formula, source, melting point [°C]
KIO3 (melts with decomposition), measured, 560